{"formula": "LiNbO3 (at 1200 nm, along c)", "source": "measured", "refractive index": 2.158}